Laboratory data

Experiments find that In (I4/mmm, tetragonal, In type) has an elastic constant C33 of 44.6 GPa.